Measured properties

HgBr2 | lab-measured | melting point 240 °C
Mg12Ce | lab-measured | melting point 616 °C